Experimental results

By experiment, one obtains for BaMgF4 (greatest principal value) a refractive index of 1.5.